Laboratory data

composition, source, isomer shift [mm/s]
"Fe3O4 (film, magnetite, against alpha-Fe, higher-field sextet, sample B1, for Fe, 298 K)", experimental, 0.3
"Fe0.887Al0.113OOH (Pnma, powder, goethite, centre shift, relative to Rh; sample has ca. 2% hematite, for Fe, 400 K)", experimental, 0.185